Laboratory data

Experiments find that Be3Al2Si6O18 (at 589 nm, beryl, along c) has a refractive index of 1.5756.